Laboratory data

Researchers measured NH4SCN and found that its melting point is 146 °C.

When CeS (approximate) is measured, the melting point is 2450 °C.